Reported measurements

Researchers measured Mn4N (Pm-3m, ε, for Mn-N) and found that its bond length is 1.93 Å. When Cs3As2Cl9 (short bond within discrete arsenic chloride molecule; longer As-Cl contacts 275 pm, for As-Cl) is measured, the bond length is 2.25 Å. Researchers measured HgS (cinnabar type, shortest of three distinct Hg-X distances, for Hg-S) and found that its bond length is 2.36 Å. When CsSb2Se4 (P-1, for Se-Se) is measured, the bond length is 2.38 Å. When BaU2O7 (I41/amd, tetragonal, shortest U-O bond, for U-O) is measured, the bond length is 1.84 Å. When BeO (P63mc, wurtzite, for Be-O) is measured, the bond length is 1.65 Å. When Hg6O2HCl3 (eglestonite, for Hg-Hg) is measured, the bond length is 2.52 Å. Researchers measured PCl5 (CsCl-type, ionic [PCl4]+[PCl6]-, in octahedral PCl6- ions, for P-Cl) and found that its bond length is 2.08 Å. Researchers measured NiSeO4(H2O)6 (P41212, NiSO4.6H2O type, Se-O(5), for Se-O) and found that its bond length is 1.65 Å. When Tb (for Tb-Tb) is measured, the bond length is 3.508 Å. Researchers measured Se (P21/c, β-Se8 (monoclinic), average within ring, for Se-Se, 293 K) and found that its bond length is 2.34 Å. Researchers measured VBr3(H2O)6 (P21/c, for V-Br) and found that its bond length is 2.539 Å. When Cs2SnI6 (Fm-3m, K2PtCl6 type, for Sn-I) is measured, the bond length is 2.85 Å. Researchers measured AgCN (for Ag-C) and found that its bond length is 2.06 Å. Researchers measured As4S5 (P21/m, uzonite, intramolecular, for As-As) and found that its bond length is 2.55 Å. Researchers measured BaPt(CN)4(H2O)4 (metal-metal distance along chain, for Pt-Pt) and found that its bond length is 3.32 Å. When Cs2MnF5(H2O) (equatorial F, medium bond, for Mn-F) is measured, the bond length is 1.868 Å. Researchers measured TiC0.5 (Fm-3m, NaCl-type, metal-metal nearest-neighbour distance, not the shorter C-Ti bond, for Ti-Ti) and found that its bond length is 3.039 Å. When Ga2O3 (C2/m, β, average, octahedral Ga(2) site, for Ga-O) is measured, the bond length is 2 Å. When Al2SiO5 (P-1, kyanite, mean over six-coordinated Al1 site, for Al-O) is measured, the bond length is 1.902 Å. Researchers measured ErRh4B4 (P42/nmc, primitive tetragonal, for Er-B) and found that its bond length is 3.02 Å. Researchers measured K2NbOF5 (P4/nmm, tetragonal, four equivalent shorter Nb-F bonds, for Nb-F) and found that its bond length is 1.84 Å. When CuSiO3(H2O) (R-3, dioptase, approximate, four square planar bonds, for Cu-O) is measured, the bond length is 1.96 Å. When Cr(NH3)6FeF6 (mean metal-ammonia distance, for Cr-N) is measured, the bond length is 2.073 Å. When H2O (ice, for O-H) is measured, the bond length is 1.01 Å. Researchers measured NiAsS (pyrite type, for Ni-S) and found that its bond length is 2.34 Å. Researchers measured NaBr (for Na-Br) and found that its bond length is 3.01 Å. Researchers measured V (Im-3m, bcc, listed as atomic diameter, for V-V) and found that its bond length is 2.632 Å. Researchers measured ScMnSi (P-62m, Fe2P type, for Sc-Si) and found that its bond length is 2.71 Å. Researchers measured Zn (six nearest neighbours; six more at 2.94 A, for Zn-Zn) and found that its bond length is 2.65 Å. Researchers measured HIO3 (α, for O-H) and found that its bond length is 0.96 Å. When LaPd3S4 (Pm-3n, powder, NaPt3O4 type, for Pd-S) is measured, the bond length is 2.3829 Å.